{"formula": "ScAlZn7O10 (R-3m, (1,7)-type)", "source": "measured", "unit cell": "a = 3.247 Å, c = 72.19 Å"}